According to lab measurements, As2S3 (amorphous, 100 g load) has a Knoop hardness of 109 kgf/mm².
In the laboratory, CdSe ((10-10) face, 25 g load, indenter parallel to [0001]) shows a Knoop hardness of 44 kgf/mm².
According to lab measurements, Y2O3 has a Knoop hardness of 875 kgf/mm².
According to lab measurements, SiC (ceramic, β, hot-pressed) has a Knoop hardness of 2900 kgf/mm².
In the laboratory, TiO2 (293 K) shows a Knoop hardness of 1000 kgf/mm².
In the laboratory, Zr0.85Y0.3O2.15 (Fm-3m, cubic zirconia, ZrO2 with 15 mol% Y2O3) shows a Knoop hardness of 1370 kgf/mm².
According to lab measurements, BeO has a Knoop hardness of 1500 kgf/mm².
In the laboratory, AgCl (200 g load) shows a Knoop hardness of 9.5 kgf/mm².
According to lab measurements, SiB4 (100 g load) has a Knoop hardness of 2100 kgf/mm².
In the laboratory, CeB6 (120 g load) shows a Knoop hardness of 2350 kgf/mm².
According to lab measurements, SiO2 (amorphous, fused silica, 100 g load) has a Knoop hardness of 515 kgf/mm².
In the laboratory, Y3Al5O12 (Ia-3d, garnet, 300 K) shows a Knoop hardness of 1215 kgf/mm².
In the laboratory, Re (hcp, arc-melted button) shows a Knoop hardness of 135 kgf/mm².
In the laboratory, Y2C3 (cubic) shows a Knoop hardness of 900 kgf/mm².
In the laboratory, C (polycrystal, diamond, sintered) shows a Knoop hardness of 7000 kgf/mm².
In the laboratory, GaSb (300 K) shows a Knoop hardness of 450 kgf/mm².
According to lab measurements, SiO2 (amorphous, fused silica, typical value) has a Knoop hardness of 600 kgf/mm².
In the laboratory, GaP shows a Knoop hardness of 840 kgf/mm².
In the laboratory, CaLa18S28 (I-43d, ceramic, Th3P4 type, 90 La2S3:10 CaS composition) shows a Knoop hardness of 570 kgf/mm².
According to lab measurements, B4C (298 K) has a Knoop hardness of 2760 kgf/mm².
According to lab measurements, MgO(Al2O3)3.5 (1000 g load) has a Knoop hardness of 1140 kgf/mm².
In the laboratory, CaCO3 (calcite, 25 g load) shows a Knoop hardness of 135 kgf/mm².
According to lab measurements, TiO2 (500 g load, random direction) has a Knoop hardness of 879 kgf/mm².
In the laboratory, Al2O3 (ceramic, 2 kg load, commercial ceramic, density 3.9 g/cm3) shows a Knoop hardness of 1292 kgf/mm².
In the laboratory, MnS (Fm-3m, (110) face, rocksalt, along [1-10]) shows a Knoop hardness of 196 kgf/mm².
In the laboratory, Si3N4 shows a Knoop hardness of 1720 kgf/mm².
In the laboratory, Ge shows a Knoop hardness of 800 kgf/mm².
In the laboratory, C (Fd-3m, diamond) shows a Knoop hardness of 8820 kgf/mm².
According to lab measurements, Ni (Fm-3m, (001) face, fcc, along [110]) has a Knoop hardness of 72 kgf/mm².
In the laboratory, Ce2(SO4)3(H2O)9 (P63/m, along c) shows a Knoop hardness of 150 kgf/mm².
In the laboratory, ZrO2 (P21/c, monoclinic) shows a Knoop hardness of 1100 kgf/mm².
In the laboratory, BeO (P63mc, bromellite) shows a Knoop hardness of 1250 kgf/mm².